The band gap is 1.2 eV in WSe2, against 0.94 eV in AgInSnSe4.